| composition | unit cell, experimental |
|---|---|
| La1.725Sr0.275CuO4 (tetragonal) | a = 3.767 Å, c = 13.225 Å |